Laboratory data

Task: give the experimental result for AgCl (cation Frenkel pair, for Ag).
Answer: Frenkel pair formation energy 1.49 eV